Values from experiment

Si (film, at 1000 nm) | experimental | refractive index 3.9
TiO2 (film, at 550 nm) | experimental | refractive index 2.2
NiAs (P63/mmc, at 589 nm, niccolite, along c) | experimental | refractive index 1.8
CuCl (visible light) | experimental | refractive index 1.93